[experimental] Te(OH)6((NH4)2H2P2O7)2 (P21/n setting): unit cell = a = 7.651 Å, b = 21.79 Å, c = 6.689 Å
[experimental] K2UO2(SO4)2(H2O)2: unit cell = a = 11.55 Å, b = 13.78 Å, c = 7.28 Å